Laboratory data

formula	unit cell (measured)
CaY2(CO3)4(H2O)6 (kimuraite, natural mineral, about a fifth of Y replaced by lanthanides)	a = 9.255 Å, b = 23.976 Å, c = 6.043 Å